{"formula": "BaCl2 (β, cubic)", "source": "lab-measured", "melting point [°C]": 963}
{"formula": "Ca6Zn3Al4O15", "source": "lab-measured", "melting point [°C]": 1260}
{"formula": "Na2B4O7(H2O)10 (incongruent)", "source": "lab-measured", "melting point [°C]": 60}
{"formula": "Cu2SiS3 (congruent)", "source": "lab-measured", "melting point [°C]": 925}
{"formula": "Cu2O (nonstoichiometric Cu2-xO)", "source": "lab-measured", "melting point [°C]": 1240}
{"formula": "PbB4O7 (orthorhombic)", "source": "lab-measured", "melting point [°C]": 775}
{"formula": "PrSn (incongruent (peritectic decomposition))", "source": "lab-measured", "melting point [°C]": 1250}
{"formula": "Te (triple point)", "source": "lab-measured", "melting point [°C]": 450}
{"formula": "K2TaF7", "source": "lab-measured", "melting point [°C]": 726}
{"formula": "NaHS(H2O)3", "source": "lab-measured", "melting point [°C]": 22}
{"formula": "S (rhombic, rapid heating, avoiding conversion to monoclinic)", "source": "lab-measured", "melting point [°C]": 113}
{"formula": "Na (bcc)", "source": "lab-measured", "melting point [°C]": 98}
{"formula": "LuI3 (hexagonal)", "source": "lab-measured", "melting point [°C]": 1050}
{"formula": "Ni2P (P-62m, Fe2P type)", "source": "lab-measured", "melting point [°C]": 1110}
{"formula": "Tl3PbCl5", "source": "lab-measured", "melting point [°C]": 395}
{"formula": "FeB (orthorhombic, congruent)", "source": "lab-measured", "melting point [°C]": 1590}
{"formula": "CdSO4", "source": "lab-measured", "melting point [°C]": 1140}
{"formula": "Rb2MnCl4", "source": "lab-measured", "melting point [°C]": 462}
{"formula": "LiYF4 (I41/a, scheelite, incongruent)", "source": "lab-measured", "melting point [°C]": 830}
{"formula": "Dy2O3 (Ia-3, cubic Tl2O3 type)", "source": "lab-measured", "melting point [°C]": 2340}
{"formula": "(HClO4)2(H2O)7 (solid)", "source": "lab-measured", "melting point [°C]": -46}
{"formula": "CdGeP2 (or peritectic or liquidus temperature)", "source": "lab-measured", "melting point [°C]": 776}
{"formula": "Cs2CrO4 (Pnma)", "source": "lab-measured", "melting point [°C]": 956}
{"formula": "Nd2O3", "source": "lab-measured", "melting point [°C]": 2280}
{"formula": "BrF3 (solid)", "source": "lab-measured", "melting point [°C]": 8.8}
{"formula": "LiI(H2O)3 (congruent melting of hydrate)", "source": "lab-measured", "melting point [°C]": 75}
{"formula": "Ta4.5Si (congruent)", "source": "lab-measured", "melting point [°C]": 2510}
{"formula": "Bi25FeO39 (sillenite, incongruent (peritectic), approximate)", "source": "lab-measured", "melting point [°C]": 790}
{"formula": "MgI2 (under hydrogen)", "source": "lab-measured", "melting point [°C]": 650}
{"formula": "ThSi2 (β, approximate)", "source": "lab-measured", "melting point [°C]": 1900}
{"formula": "Sb2Se3", "source": "lab-measured", "melting point [°C]": 612}
{"formula": "ReF5", "source": "lab-measured", "melting point [°C]": 48}